Values from experiment

According to lab measurements, NaBr (cubic, 298 K) has an elastic constant C11 of 40 GPa. According to lab measurements, Lu (P63/mmc, hcp, 300 K) has an elastic constant C11 of 86.23 GPa. According to lab measurements, Ge (Fd-3m, diamond, adiabatic, 298 K) has an elastic constant C11 of 128.53 GPa. In the laboratory, BaSO4 (barite, 298 K) shows an elastic constant C11 of 89.41 GPa. In the laboratory, GaS (P63/mmc, β) shows an elastic constant C11 of 157 GPa. In the laboratory, NaCl (Fm-3m, rock-salt, 298 K) shows an elastic constant C11 of 49 GPa. In the laboratory, Fe (Im-3m, bcc, adiabatic, 300 K) shows an elastic constant C11 of 233 GPa. In the laboratory, KCN (Fm-3m, NaCl structure) shows an elastic constant C11 of 19.36 GPa. In the laboratory, Cr2O3 (eskolaite, 298 K) shows an elastic constant C11 of 374 GPa. In the laboratory, Sn (I41/amd, β, 77 K) shows an elastic constant C11 of 81.52 GPa. In the laboratory, Ag shows an elastic constant C11 of 119 GPa. In the laboratory, CaCO3 (R-3c, calcite, 348 K) shows an elastic constant C11 of 144.8 GPa. According to lab measurements, InAs0.91Sb0.09 (F-43m, zincblende, undoped 2.7 um epitaxial layer, 298 K) has an elastic constant C11 of 73.7 GPa. According to lab measurements, BaF2 (cubic, 298 K) has an elastic constant C11 of 89.15 GPa. According to lab measurements, CaSO4 (anhydrite, 298 K) has an elastic constant C11 of 93.8 GPa. In the laboratory, Cu (average of literature values, 298 K) shows an elastic constant C11 of 169.1 GPa. According to lab measurements, Al2O3 (trigonal, 300 K) has an elastic constant C11 of 497.35 GPa. In the laboratory, LiCl (295 K) shows an elastic constant C11 of 49.27 GPa. In the laboratory, EuF2 (Fm-3m, fluorite, 300 K) shows an elastic constant C11 of 107.4 GPa. In the laboratory, BAs (F-43m, zincblende, 298 K) shows an elastic constant C11 of 285 GPa. According to lab measurements, C (graphite, 293 K) has an elastic constant C11 of 1060 GPa. In the laboratory, CdS shows an elastic constant C11 of 90.7 GPa. According to lab measurements, Na (Im-3m, bcc, 299 K) has an elastic constant C11 of 7.69 GPa. According to lab measurements, SiO2 (amorphous) has an elastic constant C11 of 79 GPa. In the laboratory, Ni (298 K) shows an elastic constant C11 of 248.1 GPa. In the laboratory, CaF2 (cubic, 298 K) shows an elastic constant C11 of 164 GPa. According to lab measurements, CaF2 (cubic, 298 K) has an elastic constant C11 of 164.2 GPa. In the laboratory, SiO2 (quartz) shows an elastic constant C11 of 85 GPa. In the laboratory, BaB2O4 (β, at 273 or 293 K) shows an elastic constant C11 of 124 GPa. In the laboratory, Sr (298 K) shows an elastic constant C11 of 14.7 GPa. According to lab measurements, SiO2 (amorphous, fused quartz, 291 K) has an elastic constant C11 of 78.8 GPa. According to lab measurements, MgO (298 K) has an elastic constant C11 of 289.9 GPa.